Laboratory data

composition & method & unit cell \\
\hline
Fe4SiO5(OH)4 (cronstedtite) & experiment & a = 5.49 Å, b = 9.52 Å, c = 7.32 Å \\
LiGaSe2 & experiment & a = 6.832 Å \\
Rh2Si (PbCl2-like, Pbnm axis setting) & experiment & a = 7.44 Å, b = 5.42 Å \\
MgSO4(H2O)7 (epsomite) & experiment & a = 11.876 Å, b = 12.002 Å, c = 6.859 Å \\